Reported measurements

formula	Curie temperature (measured) [K]
Dy0.93Y0.07 (P63/mmc, polycrystal, hexagonal, approximate, spiral antiferromagnetic to ferromagnetic, zero field)	56
TmRu2Si2	1
Fe (bcc)	1042
UGe2 (approximate, ambient pressure)	52
RbMg0.5Co0.5F3 (approximate)	36
Sr2CrMoO6 (Fm-3m)	450
La0.7Ca0.3MnO3 (perovskite)	230
Ba5.1Ni1.1Cu0.4Ti2.7Fe12.3Mn0.4O31 (18H)	564
Ca2CrMoO6 (B-site ordered perovskite)	148
Eu2YFe5O12	550
Gd3Co2FeGe2O12	102
LaFe11.06Co0.86Si1.08 (peak of magnetic entropy change, 0-1 T)	275.8
Nd(Co0.78Fe0.22)9Si2 (I41/amd, BaCd11 type, approximate, maximum of the composition series)	560
NdRu2Si2 (antiferromagnetic above, up to 26 K)	10
Dy (ferromagnetic to antiferromagnetic)	90
Ba2FeReO6	303